Laboratory data

composition	thermal conductivity (measured) [W/(m K)]
BeO (ceramic, sample density 2.8 g/cm3, approximate, 673 K)	90
LiF (373 K)	13
TiO2 (tetragonal, 311 K)	9.62
SiC (ceramic, sintered)	110
ZnO (hexagonal, 500 K)	15
Y2.7Yb0.3Ga5O12 (Ia-3d, garnet, 10 at% Yb)	3.47
PbSe (p-type, 5.4e18 cm-3 at 300 K, 80 K)	5.2
Sn (298 K)	67.34
Zr (hcp)	22.6
Bi0.5Sb1.5Te3 (lattice part, ingot, 473 K)	0.7
Bi2Te3 (p- or n-type thermoelectric material, 300 K)	2
Si3N4 (amorphous, film, thin film)	4.5
Fe2SiO4 (fayalite, 293 K)	3
Cu (298 K)	380
H2O (ice, frozen)	2.22
Co0.90Ir0.10Sb2.70As0.30 (skutterudite, lattice part)	2.5